Reported measurements

When MgFe2O4 (along [111], 298 K) is measured, the saturation magnetostriction is 2 10⁻⁶.
When Ni (polycrystal, average value for polycrystalline samples) is measured, the saturation magnetostriction is -37 10⁻⁶.
Researchers measured Fe0.83Ga0.17 (Im-3m, polycrystal, A2, 298 K) and found that its saturation magnetostriction is 75 10⁻⁶.
When Er3Fe5O12 (Ia-3d, garnet, along [100], 78 K) is measured, the saturation magnetostriction is 11 10⁻⁶.
When Fe2O3 (P4132, γ (maghemite)) is measured, the saturation magnetostriction is -9 10⁻⁶.
Researchers measured Ni0.955Co0.045 (polycrystal) and found that its saturation magnetostriction is -33 10⁻⁶.
Researchers measured Co0.05Mn0.95Fe2O4 (along [100], 100 K) and found that its saturation magnetostriction is -51 10⁻⁶.
When NiFe2O4 (spinel, depends on cooling rate) is measured, the saturation magnetostriction is -26 10⁻⁶.
When NiFe2O4 is measured, the saturation magnetostriction is -26 10⁻⁶.
When Fe80P13C7 (amorphous, melt-quenched ribbon, 298 K) is measured, the saturation magnetostriction is 30 10⁻⁶.
When Fe0.208Ni0.792 (polycrystal, at 1050 Oe) is measured, the saturation magnetostriction is 2 10⁻⁶.
When Fe (along [100], 298 K) is measured, the saturation magnetostriction is 22 10⁻⁶.
Researchers measured Fe3Al (Fm-3m, D03, ordered, along [100], 298 K) and found that its saturation magnetostriction is 70 10⁻⁶.
Researchers measured Co70Fe30 (polycrystal, directionally solidified, annealed at 860 C, quenched, 298 K) and found that its saturation magnetostriction is 180 10⁻⁶.
Researchers measured Fe0.412Ni0.588 (polycrystal, 60 wt% Ni) and found that its saturation magnetostriction is 25 10⁻⁶.
When Ni85.1Co0.5Fe10.1W3.9 (polycrystal, 90 K) is measured, the saturation magnetostriction is -3.1 10⁻⁶.
When Ni85.6Co0.5Fe10.0Cr3.9 (polycrystal, 90 K) is measured, the saturation magnetostriction is -6 10⁻⁶.
Researchers measured FeCo (along [100]) and found that its saturation magnetostriction is 126 10⁻⁶.
Researchers measured Fe (rounded value, along [100], 298 K) and found that its saturation magnetostriction is 20 10⁻⁶.
When Co75Si15B10 (amorphous) is measured, the saturation magnetostriction is -3.5 10⁻⁶.
Researchers measured Tb3Fe5O12 (garnet, along [111], 298 K) and found that its saturation magnetostriction is 12 10⁻⁶.
Researchers measured Ni0.813Fe0.187 and found that its saturation magnetostriction is 0 10⁻⁶.
When BaFe12O19 (polycrystal, non-oriented polycrystal, 298 K) is measured, the saturation magnetostriction is -5 10⁻⁶.
Researchers measured CoFe2O4 (along [100], 298 K) and found that its saturation magnetostriction is -730 10⁻⁶.
When DyAl2 (Fd-3m, cubic Laves, along [100], 0 K) is measured, the saturation magnetostriction is -1700 10⁻⁶.
Researchers measured Mn0.98Fe1.86O4 (Fd-3m, spinel, along [111]) and found that its saturation magnetostriction is -1 10⁻⁶.
When Ni0.77Fe0.23 (78% Ni, taken as weight percent, slowly cooled, along [111], 298 K) is measured, the saturation magnetostriction is 1.8 10⁻⁶.
Researchers measured Ni3Fe (atomically disordered, along [111], 298 K) and found that its saturation magnetostriction is 5 10⁻⁶.
Researchers measured Co70.5Fe4.5Si10B15 (amorphous) and found that its saturation magnetostriction is 0 10⁻⁶.
When Fe3Al (ordered superlattice) is measured, the saturation magnetostriction is 37 10⁻⁶.
When Fe78Si6B16 (amorphous, melt-quenched ribbon, 298 K) is measured, the saturation magnetostriction is 38 10⁻⁶.
When Y3Fe5O12 (Ia-3d, garnet, along [111], 298 K) is measured, the saturation magnetostriction is -2.4 10⁻⁶.